When ZnF2 is measured, the formation enthalpy is -179 kcal/mol.